Reported measurements

CuGaSe2 (I-42d, chalcopyrite, along a) by measurement -> linear thermal expansion coefficient 13 10⁻⁶/K
CoSi2 (Fm-3m, cubic) by measurement -> linear thermal expansion coefficient 9.5 10⁻⁶/K
YbBa2Cu3O7 (oxygen-deficient, O7-delta, 303 to 773 K) by measurement -> linear thermal expansion coefficient 13 10⁻⁶/K
Cd (polycrystal, 113 K) by measurement -> linear thermal expansion coefficient 27 10⁻⁶/K
Ge (773 K) by measurement -> linear thermal expansion coefficient 7 10⁻⁶/K
MgO (Fm-3m, periclase, nominal 20-1000 C mean, from bond distances, 293 to 1273 K) by measurement -> linear thermal expansion coefficient 12 10⁻⁶/K
Si3N4 (ceramic, high temperature, printed as at 1260 K) by measurement -> linear thermal expansion coefficient 3.2 10⁻⁶/K
NiCr2O4 (298 to 1473 K) by measurement -> linear thermal expansion coefficient 10 10⁻⁶/K
U (orthorhombic, along c, 400 K) by measurement -> linear thermal expansion coefficient 22 10⁻⁶/K
LuVO4 (I41/amd, zircon, along c, 12 to 300 K) by measurement -> linear thermal expansion coefficient 5.6 10⁻⁶/K
Nb by measurement -> linear thermal expansion coefficient 8.1 10⁻⁶/K
ZrC (773 K) by measurement -> linear thermal expansion coefficient 6.1 10⁻⁶/K
TiAl (296 to 1273 K) by measurement -> linear thermal expansion coefficient 11 10⁻⁶/K
Nd (polycrystal, 600 K) by measurement -> linear thermal expansion coefficient 8.2 10⁻⁶/K
Al (800 K) by measurement -> linear thermal expansion coefficient 31 10⁻⁶/K
Mo3Si (443 to 1343 K) by measurement -> linear thermal expansion coefficient 6.5 10⁻⁶/K